Experiments find that RbF (Fm-3m, NaCl structure, adiabatic, 298 K) has an elastic constant C12 of 13.95 GPa.

Experiment gives Cu (fcc, 298 K) an elastic constant C12 of 123 GPa.

Experiment gives (Fe0.46Mn0.54)3Al2Si3O12 (Ia-3d, garnet) an elastic constant C12 of 112.3 GPa.

Experiments find that Ti (73 K) has an elastic constant C12 of 87.1 GPa.

Experiment gives Li2B4O7 an elastic constant C12 of 0.5 GPa.

Experiments find that NaI (Fm-3m, rocksalt) has an elastic constant C12 of 9 GPa.

Experiment gives Mg1.7Fe0.22SiH0.16O4 (Fd-3m, ringwoodite, hydrous, about 1 wt% H2O; least-squares inversion, 298 K) an elastic constant C12 of 116 GPa.

Experiments find that Ag (300 K) has an elastic constant C12 of 93.67 GPa.

Experiments find that SiC (4H, 298 K) has an elastic constant C12 of 108 GPa.

Experiment gives Ba2NaNb5O15 (orthorhombic mm2, constant electric field) an elastic constant C12 of 104 GPa.

Experiment gives Na0.76Ca0.24Al1.24Si2.76O8 (plagioclase, twinned natural crystal, treated as monoclinic) an elastic constant C12 of 39.3 GPa.

Experiment gives Be an elastic constant C12 of 28 GPa.